Reported measurements

formula	monoclinic angle β (lab-measured) [°]
KPO3	78.5
Th2Ag(PO4)3	101.1
Li3BN2 (β)	112.96
Se (α)	90.8
Mn5C2 (Mn5C2 type)	97.75
Pb4SO4(CO3)2(OH)2 (leadhillite)	90.5
Yb5S7 (monoclinic)	104
Nd0.05Gd0.95Ca4O(BO3)3	101.24
KFe2(PO4)2	115.87
Cd4SiSe6 (α, monoclinic)	110
ZnSO4(H2O)7 (zinc-melanterite)	105.3
Co3K2(P2O7)2(H2O)2	99.31
Nd2(OH)4SO4(H2O)2 (powder)	90.296
NaNiSO4F(H2O)2 (monoclinic)	113.89
CrVF5 (monoclinic)	125
Mg4Si6O15(OH)2(H2O)2 (sepiolite anhydride)	90